Experimental results

Task: give the experimental result for ZrB2 (hexagonal).
Answer: Knoop hardness 22.6 GPa

Q: What Knoop hardness has been measured for TiO2 (P42/mnm, rutile, perpendicular to (110), 200 g load, 298 K)?
A: 9.6 GPa.

Task: give the experimental result for BN (cubic).
Answer: Knoop hardness 48 GPa

Q: What Knoop hardness has been measured for Al2O3 (film)?
A: 25 GPa.

Q: What Knoop hardness has been measured for SiC (black abrasive grain, 98.25 wt% SiC)?
A: 25 GPa.

Task: give the experimental result for Si3N4 (ceramic, hot pressed).
Answer: Knoop hardness 14.7 GPa

Q: What Knoop hardness has been measured for Al23O27N5 (Fd-3m, polycrystal, γ-AlON, cubic spinel structure, 200 g load)?
A: 18.5 GPa.

Q: What Knoop hardness has been measured for BaTiO3 (polycrystal, unpoled, load 0.25-1 N, grain size about 60 um)?
A: 4.53 GPa.

Task: give the experimental result for Cu (Fm-3m, fcc, maximum over indenter orientations and crystal faces).
Answer: Knoop hardness 0.47 GPa

Task: give the experimental result for SiC (HK0.1, approximate).
Answer: Knoop hardness 26 GPa

Q: What Knoop hardness has been measured for C (Fd-3m, (001) face, diamond, Australian diamond, along [110])?
A: 86.2 GPa.

Task: give the experimental result for Al6Si2O13 (ceramic, mullite, as received, load 0.98 N).
Answer: Knoop hardness 14.6 GPa

Q: What Knoop hardness has been measured for SiO2 (P42/mnm, polycrystal, stishovite, 298 K)?
A: 33 GPa.

Task: give the experimental result for C (Fd-3m, (001) face, diamond, Australian diamond, along [100]).
Answer: Knoop hardness 100.9 GPa

Task: give the experimental result for LaB6 ((100) face, load 1960 mN, along [010]).
Answer: Knoop hardness 19.42 GPa

Task: give the experimental result for LiTaO3 ((0001) face, long edge of indenter along [01-10], along [01-10], 298 K).
Answer: Knoop hardness 7.6 GPa